composition & method & activation energy of diffusion [kcal/mol] \\
\hline
Fe (polycrystal, α, for V, 1028 to 1148 K) & experiment & 55 \\
Au0.65Ag0.13Cu0.221 (ternary partial chemical diffusion coefficient D_AgAg, Au as dependent component, for Ag, 773 to 1043 K) & experiment & 43 \\
Yb (polycrystal, α, for Yb, 823 to 983 K) & experiment & 35 \\
KAlSi3O8 (K-feldspar, for Sr) & experiment & 68 \\
Co0.672Fe0.328 (polycrystal, fcc, for Co, 1333 to 1583 K) & experiment & 63 \\
C (graphite, for U, along c, 1673 to 2093 K) & experiment & 130 \\
Cr0.141Fe0.859 (polycrystal, bcc, for Ni) & experiment & 57 \\
NaI (powder, bulk diffusion, from slow step of exchange with CH3I gas, for I, 509 to 528 K) & experiment & 48 \\
Mo0.85W0.15 (for Mo, 1973 to 2573 K) & experiment & 106 \\
V (true diffusion coefficient, free of surface effects, for H, 273 to 573 K) & experiment & 1.1 \\
Zr (polycrystal, β, high-temperature term of two-exponential fit, for Ce, 1153 to 1873 K) & experiment & 74 \\
Tl (α, for Tl, in the basal plane, 408 to 503 K) & experiment & 23 \\
SiO2 (amorphous, silica glass, for H2, 973 to 1273 K) & experiment & 16 \\
Mo (for Re) & experiment & 95 \\
Th (Fm-3m, polycrystal, α, for Pa, 1043 to 1183 K) & experiment & 75 \\
Fe (Im-3m, polycrystal, α, for C, 623 to 1123 K) & experiment & 19 \\
Zn (P63/mmc, hcp, average of parallel and perpendicular to c, for Zn) & experiment & 23 \\
Nd (polycrystal, α, for Fe) & experiment & 12 \\
Ti0.95Nb0.05 (for Fe, 1123 to 1523 K) & experiment & 33 \\
Ti (for C, 1223 to 1923 K) & experiment & 19 \\
Cr0.125Fe0.875 (polycrystal, for Cr, 1123 to 1693 K) & experiment & 55 \\
Mg2SiO4 (forsterite, for O) & experiment & 77 \\
Fe (for Cu, 1073 to 1473 K) & experiment & 61 \\
Ni0.527Al0.473 (for Co, 1323 to 1623 K) & experiment & 57 \\